Reported measurements

Fe (cubic) | experimental | elastic constant C11 231.4 GPa